Laboratory data

- Mg (hexagonal, along 53.5 deg from c): Young's modulus (lab-measured) 43 GPa
- B4C (ceramic, pressureless sintered, porosity below 2%, 22.5 mass% C (slight carbon excess)): Young's modulus (lab-measured) 390 GPa
- Cu (173 K): Young's modulus (lab-measured) 120 GPa
- Co (Fm-3m, β (fcc), 298 K): Young's modulus (lab-measured) 200 GPa
- Al2O3 (R-3c, α): Young's modulus (lab-measured) 370 GPa
- SiC (1273 K): Young's modulus (lab-measured) 363 GPa
- Cd: Young's modulus (lab-measured) 51 GPa
- NaAlSi3O8 (albite): Young's modulus (lab-measured) 75 GPa
- CrMnFeCoNi (polycrystal, fcc, 198 K): Young's modulus (lab-measured) 209 GPa
- Mg: Young's modulus (lab-measured) 46 GPa
- Fe (bcc, along [100]): Young's modulus (lab-measured) 129 GPa
- Fe (polycrystal, α, bcc): Young's modulus (lab-measured) 210 GPa
- Na (quasi-isotropic, 298 K): Young's modulus (lab-measured) 4.8 GPa
- Mg (along 53.5 deg from c): Young's modulus (lab-measured) 43 GPa
- Si3N4 (α, whisker): Young's modulus (lab-measured) 385 GPa
- Al2O3 (ceramic, 99.7% pure, implant grade, 4 um grains): Young's modulus (lab-measured) 380 GPa